compound	Schottky barrier for electrons (measured) [eV]
GaAs (with Sc0.2Yb0.8As)	0.84
GaAs (n-type, with Fe)	0.75